Experimental results

Measurements on Al (film, deposited at 400 °C, 298 K) yield a microindentation hardness of 80 kgf/mm². Measurements on TaC (cubic (A1)) yield a microindentation hardness of 1790 kgf/mm². Measurements on Hf (iodide-refined bar, from chips, average) yield a microindentation hardness of 213 kgf/mm². By experiment, one obtains for CuGaSe2 a microindentation hardness of 430 kgf/mm². Measurements on VC yield a microindentation hardness of 2500 kgf/mm². Measurements on WC (hexagonal) yield a microindentation hardness of 2400 kgf/mm². By experiment, one obtains for Ti5Si3 (P63/mcm) a microindentation hardness of 986 kgf/mm². By experiment, one obtains for Bi0.257Sb0.743 (polycrystal, solid-solution grain in air-cooled alloy, composition from hardness calibration curve, 298 K) a microindentation hardness of 92 kgf/mm². By experiment, one obtains for Al0.99923Cu0.00077 (polycrystal, solid-solution grain in air-cooled alloy, composition from hardness calibration curve, 298 K) a microindentation hardness of 23.2 kgf/mm². Measurements on ZrN (fcc, 50 g load) yield a microindentation hardness of 1520 kgf/mm². Measurements on Mo5Si3 (100 g load) yield a microindentation hardness of 1170 kgf/mm². Measurements on Bi2Ti4O11 yield a microindentation hardness of 758 kgf/mm². Measurements on Ti0.8Sc0.2C yield a microindentation hardness of 5680 kgf/mm². By experiment, one obtains for TiC (film, 1373 K) a microindentation hardness of 200 kgf/mm². Measurements on Cu60Zr40 (amorphous, centre of injection-cast rod) yield a microindentation hardness of 375 kgf/mm². Measurements on TiC (film, deposited at 520 °C, 298 K) yield a microindentation hardness of 2710 kgf/mm². By experiment, one obtains for NbC a microindentation hardness of 2000 kgf/mm². Measurements on ThS (cubic) yield a microindentation hardness of 246 kgf/mm². By experiment, one obtains for SnO2 (cassiterite, natural mineral, mean value) a microindentation hardness of 1053 kgf/mm². Measurements on HoB4 yield a microindentation hardness of 1680 kgf/mm². By experiment, one obtains for CrSi2 (hexagonal, 100 g load) a microindentation hardness of 1150 kgf/mm². Measurements on Ti (film, deposited at 500 °C, 298 K) yield a microindentation hardness of 130 kgf/mm². Measurements on FeS yield a microindentation hardness of 380 kgf/mm². Measurements on VC0.49 (hexagonal, load 50 g) yield a microindentation hardness of 2020 kgf/mm². Measurements on In5As3Se3 (F-43m, polycrystal, sphalerite, approximate maximum of InAs-In2Se3 solid solution) yield a microindentation hardness of 440 kgf/mm². Measurements on UB4 (tetragonal) yield a microindentation hardness of 2500 kgf/mm². By experiment, one obtains for NiS (millerite, natural mineral, mean value) a microindentation hardness of 301 kgf/mm². Measurements on ZrC yield a microindentation hardness of 2090 kgf/mm². Measurements on YSi2 yield a microindentation hardness of 804 kgf/mm². By experiment, one obtains for WSi2 (I4/mmm, MoSi2-type, C11b, 100 g load) a microindentation hardness of 1200 kgf/mm². By experiment, one obtains for HfN (Fm-3m, NaCl type) a microindentation hardness of 1640 kgf/mm². By experiment, one obtains for CrSi2 (hexagonal) a microindentation hardness of 1150 kgf/mm².